Task: give the experimental result for ScPO4(H2O)2 (P212121, at 589 nm, kolbeckite, greatest principal value).
Answer: refractive index 1.6

Task: give the experimental result for CaSO4(H2O)2 (at 589 nm, gypsum).
Answer: refractive index 1.5

Task: give the experimental result for Na2SiO3 (at 589 nm, orthorhombic, middle principal value).
Answer: refractive index 1.5

Q: What refractive index has been measured for NaNO2 (middle principal value)?
A: 1.4.

Task: give the experimental result for Eu(BrO3)3(H2O)9 (at 589 nm, greatest principal value).
Answer: refractive index 1.6

Q: What refractive index has been measured for (NH4)2MnF5 (at 656 nm, least principal value)?
A: 1.4.

Task: give the experimental result for GeS2 (amorphous, film, at 632.8 nm, after light exposure, film under 100 nm thick).
Answer: refractive index 2.1

Q: What refractive index has been measured for LiNbO3 (film, at 632.8 nm, epitaxial on LiTaO3, grown by melting, in the basal plane)?
A: 2.3.

Q: What refractive index has been measured for Mn2SeBr2 (at 589 nm, high-temperature phase, brownish form after heating to 100 C)?
A: 1.7.

Task: give the experimental result for Na2S2O6(H2O)2 (at 589 nm, orthorhombic, least principal value).
Answer: refractive index 1.5

Task: give the experimental result for NH4NaHPO4(H2O)4 (at 589 nm, microcosmic salt, least principal value).
Answer: refractive index 1.4

Task: give the experimental result for (NH4)2Mg(SO4)2(H2O)6 (at 656 nm, middle principal value).
Answer: refractive index 1.5

Q: What refractive index has been measured for CuBr (F-43m, at 656 nm, zincblende)?
A: 2.1.

Task: give the experimental result for TiO2 (I41/amd, anatase, pigment or filler).
Answer: refractive index 2.5

Q: What refractive index has been measured for CaF2 (Fm-3m)?
A: 1.4.

Q: What refractive index has been measured for SiC (at 671 nm, β (cubic), approximate)?
A: 2.6.